Laboratory data

When Si3N4 is measured, the shear modulus is 123 GPa.
When ZrB2 (P6/mmm, C32) is measured, the shear modulus is 205 GPa.
When CaO (cubic) is measured, the shear modulus is 81.2 GPa.
When Ni (0 K) is measured, the shear modulus is 84.3 GPa.
Researchers measured Co85P15 (amorphous, 293 K) and found that its shear modulus is 39 GPa.
When W (isotropic average from single-crystal elastic constants, 473 K) is measured, the shear modulus is 157.2 GPa.
When Pb is measured, the shear modulus is 7 GPa.
When Pd (polycrystal, conventional coarse-grained, 298 K) is measured, the shear modulus is 43 GPa.